formula, source, cohesive energy [kJ/mol]
"Na (Im-3m, bcc, enthalpy of formation of monatomic gas)", lab-measured, 110